- PbTe (cubic): melting point (experimental) 917 °C
- Na2S (cubic): melting point (experimental) 1172 °C
- CaSiO3 (α, monoclinic): melting point (experimental) 1540 °C
- CuO (tenorite): melting point (experimental) 1124 °C
- SbCl3.25F1.75: melting point (experimental) 50 °C
- (PCl5)2(AsCl3)5: melting point (experimental) 40 °C
- FeCl3: melting point (experimental) 302 °C
- CaFeSiO4 (Pnma, olivine): melting point (experimental) 1208 °C
- Na2SO3: melting point (experimental) 911 °C
- SiH3Br: melting point (experimental) -94 °C
- Sr2B2O5 (congruent): melting point (experimental) 1185 °C
- SF4: melting point (experimental) -121 °C
- CoFe2O4: melting point (experimental) 1600 °C
- Rb3ErF6 (congruent): melting point (experimental) 1034 °C
- Tl2Ge2Se5 (congruent): melting point (experimental) 497 °C
- TiCl4(POCl3)2: melting point (experimental) 107 °C
- Mg2Zn3 (incongruent, peritectic, approximate): melting point (experimental) 410 °C
- YAlO3 (orthorhombic, Nd-doped, 2e20 cm-3): melting point (experimental) 1875 °C
- V2C (hcp (L'3)): melting point (experimental) 2200 °C
- POBr3: melting point (experimental) 55.7 °C
- Bi2S3: melting point (experimental) 727 °C
- Sm(BrO3)3(H2O)9: melting point (experimental) 75 °C
- LiNbO3 (congruent composition, 48.6 mol% Li2O): melting point (experimental) 1243 °C
- Na2S2O3(H2O)5 (semi-congruent, to a lower hydrate): melting point (experimental) 48 °C